compound, source, elastic constant C11 [GPa]
"Au0.8Cu0.2 (Fm-3m, A1, adiabatic, 298 K)", experimental, 191.3
"TeO2 (P41212, paratellurite)", experimental, 55.9
CaF2 (473 K), experimental, 165.19
InSb (150 K), experimental, 67.94
"SiC (F-43m, 3C)", experimental, 395
Ti0.706V0.294 (β), experimental, 140.02
MgO (cubic), experimental, 299
"Cu0.682Al0.281Ni0.037 (bcc austenite β, 298 K)", experimental, 142.8
ZnS (cubic), experimental, 101.1
KF (140 K), experimental, 71.05
Au (cubic), experimental, 192.9
"Al (Fm-3m, fcc)", experimental, 114